ZnS (from disappearance of V_Zn- spectrum, tentatively assigned to vacancy migration, for Zn) | lab-measured | vacancy migration energy 1.04 eV
Cu (fcc) | lab-measured | vacancy migration energy 0.72 eV
NaBr (for Na) | lab-measured | vacancy migration energy 0.78 eV
KBr (anion vacancy, migration enthalpy, for Br) | lab-measured | vacancy migration energy 0.91 eV
KCl (anion vacancy, for Cl) | lab-measured | vacancy migration energy 0.85 eV
KCl (for Cl) | lab-measured | vacancy migration energy 1 eV
C (Fd-3m, diamond, neutral vacancy, for C) | lab-measured | vacancy migration energy 2.4 eV
Al (mono-vacancy, from two-vacancy-type analysis of diffusion and concentration data) | lab-measured | vacancy migration energy 0.62 eV
NaCl (nominally pure, undeformed crystal, for Cl) | lab-measured | vacancy migration energy 0.89 eV
KCl (for K) | lab-measured | vacancy migration energy 0.82 eV
Cu (monovacancy, deuteron-irradiated, 57Co-doped, from first-order kinetics) | lab-measured | vacancy migration energy 0.69 eV
Si | lab-measured | vacancy migration energy 2 eV
Fe | lab-measured | vacancy migration energy 0.7 eV
Si (p-type, V++ charge state) | lab-measured | vacancy migration energy 0.32 eV
KCl (for Cl, 833 to 1033 K) | lab-measured | vacancy migration energy 0.95 eV
KCl (cation vacancy, for K) | lab-measured | vacancy migration energy 0.76 eV
Zn (P63/mmc, hcp, along c) | lab-measured | vacancy migration energy 0.34 eV
AgCl (analysed with Debye-Hückel interactions, for Ag) | lab-measured | vacancy migration energy 0.26 eV
LiFePO4 (for Li, along a) | lab-measured | vacancy migration energy 0.74 eV
Fe (recovery stage III) | lab-measured | vacancy migration energy 0.6 eV
Cd (P63/mmc, hcp, self-diffusion activation energy minus vacancy formation energy) | lab-measured | vacancy migration energy 0.36 eV
CsCl (for Cs) | lab-measured | vacancy migration energy 0.63 eV
Au | lab-measured | vacancy migration energy 0.9 eV
MgO (slower vacancy species, probably oxygen; ORNL MgO, electron irradiation, for O) | lab-measured | vacancy migration energy 1.9 eV